In the laboratory, (ZrO2)0.97(Y2O3)0.03 (ceramic, approximate value, for O) shows an activation energy of ionic conduction of 0.8 eV.

According to lab measurements, (ThO2)0.92(Y2O3)0.08 (for O) has an activation energy of ionic conduction of 1.1 eV.

According to lab measurements, BaTiO3 (undoped, quenched from 800-1000 C, bulk conductivity, oxygen vacancy carriers, intermediate P(O2), for O, 523 to 623 K) has an activation energy of ionic conduction of 1 eV.

According to lab measurements, Ce0.85Ca0.15O1.85 (fluorite, 15 mol% CaO in CeO2, for O) has an activation energy of ionic conduction of 0.75 eV.

According to lab measurements, Ce0.8Sm0.15Sr0.04Ba0.01O1.875 (ceramic, total conductivity in air, oxygen content nominal, for O, 623 to 873 K) has an activation energy of ionic conduction of 0.81 eV.

According to lab measurements, RbBr (near melting point, for Rb) has an activation energy of ionic conduction of 2 eV.

In the laboratory, SiO2 (amorphous, film, from Na+ drift mobility, low ion concentration, for Na) shows an activation energy of ionic conduction of 0.44 eV.

According to lab measurements, Zr0.9Sc0.2O2.1 (fluorite, 10 mol% Sc2O3 in ZrO2, for O) has an activation energy of ionic conduction of 0.65 eV.